Experimental results

Experiments find that Mn2GeO4 (Pnma, olivine, to modified spinel, 1273 K) has a transition pressure of 44 kbar.
Experiment gives SmS (black semiconducting, to metallic phase, valence transition, increasing pressure) a transition pressure of 6.5 kbar.
Experiment gives AlSb (to NaCl structure) a transition pressure of 83 kbar.
Experiments find that NiSO4 (III, to NiSO4 IV, read from phase diagram, 1023 K) has a transition pressure of 47 kbar.